Bi0.4Ca2.6V1.3Fe3.7O12 (garnet, flux-grown) | lab-measured | saturation magnetisation 0.06 T
Fe (bcc, 0 K) | lab-measured | saturation magnetisation 2.2 T
BaFe12O19 (P63/mmc, magnetoplumbite, 293 K) | lab-measured | saturation magnetisation 0.465 T
Co (296 K) | lab-measured | saturation magnetisation 1.722 T
Gd2.7La0.3Fe5O12 (Ia-3d, garnet) | lab-measured | saturation magnetisation 0.03 T
Fe (over 99.9% pure, 298 K) | lab-measured | saturation magnetisation 2.15 T
Fe0.980Si0.020 (composition converted from wt% Si) | lab-measured | saturation magnetisation 2.1 T
Ni49.3Mn29.9Ga20.8 (NM martensite) | lab-measured | saturation magnetisation 0.522 T
Fe (saturation induction Bs, vacuum melted and annealed) | lab-measured | saturation magnetisation 2.16 T
HfO2 (film, approximate, defect-induced, 220 nm film on YSZ, field in plane, 300 K) | lab-measured | saturation magnetisation 0.0377 T
Mg1.154Mn0.137Fe1.760O4 (ceramic, 8% porosity, 300 K) | lab-measured | saturation magnetisation 0.153 T
Ni (polycrystal) | lab-measured | saturation magnetisation 0.6 T
Mn0.61Zn0.35Fe2.04O4 (Fd-3m, spinel, 300 K) | lab-measured | saturation magnetisation 0.4 T
(Ni0.8Fe0.2)0.95Dy0.05 (film, 30 nm sputtered film on glass, Ta cap) | lab-measured | saturation magnetisation 0.702 T
Fe90N10 (α') | lab-measured | saturation magnetisation 2.3 T
Fe | lab-measured | saturation magnetisation 2.186 T
BaFe12O19 (M-type hexaferrite, 298 K) | lab-measured | saturation magnetisation 0.478 T
BaBi0.45Co1.2Ti1.2Fe9.15O19 (ceramic, M-type hexaferrite, sintered at 900 C) | lab-measured | saturation magnetisation 0.33133 T
Gd3Fe5O12 (Ia-3d, garnet, 293 K) | lab-measured | saturation magnetisation 0.005 T
Li0.5Fe2.5O4 (spinel) | lab-measured | saturation magnetisation 0.385 T
Co0.7Zn0.3Fe2O4 (Fd-3m, polycrystal, spinel, 293 K) | lab-measured | saturation magnetisation 0.636 T
Fe (polycrystal, hydrogen-annealed iron, 298 K) | lab-measured | saturation magnetisation 2.15 T
Fe0.930Al0.070 (96.5Fe-3.5Al by weight) | lab-measured | saturation magnetisation 1.9 T
BaMnZnFe16O27 (W-type hexagonal ferrite, 293 K) | lab-measured | saturation magnetisation 0.465 T